Laboratory data

CsBa2Br5 (Eu-doped) by measurement -> density 4.48 g/cm³
La3B2N4 (orthorhombic, calculated from X-ray cell) by measurement -> density 6.43 g/cm³
HgO (montroydite, specific gravity) by measurement -> density 11.23 g/cm³
NaVO3 (α, monoclinic, calculated from measured cell) by measurement -> density 2.91 g/cm³
Ag3AsS3 (proustite) by measurement -> density 5.63 g/cm³
Ti (given as specific gravity) by measurement -> density 4.55 g/cm³
Al2SiO5 (sillimanite) by measurement -> density 3.179 g/cm³
CaTiO3 (perovskite) by measurement -> density 3.98 g/cm³
RbF (Fm-3m, halite type) by measurement -> density 3.86 g/cm³
GeV4S8 (orthorhombic, X-ray density, 25 K) by measurement -> density 3.942 g/cm³
MgCrO4(H2O)7 (orthorhombic) by measurement -> density 1.69 g/cm³
Ni (99.95% Ni + Co) by measurement -> density 8.902 g/cm³
Cd (hcp) by measurement -> density 8.65 g/cm³
Cu0.19Pb2.22Sb1.17Bi0.62S5 (jaskolskiite, calculated from X-ray cell) by measurement -> density 6.47 g/cm³
Ni2O3 by measurement -> density 4.8 g/cm³
TiO2 (300 K) by measurement -> density 4.28 g/cm³
LiI by measurement -> density 4.08 g/cm³
W (1373 K) by measurement -> density 18.982 g/cm³
YLiF4 (I41/a, Nd-doped laser crystal) by measurement -> density 3.995 g/cm³
CaCu (Pnma, α) by measurement -> density 3.52 g/cm³
Co (P63/mmc, α, close-packed hexagonal, 293 K) by measurement -> density 8.832 g/cm³
K2Se3 (Cmc21, directly measured, not X-ray density) by measurement -> density 3.31 g/cm³
HK5(Cu4O(B20O32(OH)8))(H2O)33 (P-1) by measurement -> density 1.91 g/cm³
CuSO4(H2O)5 by measurement -> density 2.286 g/cm³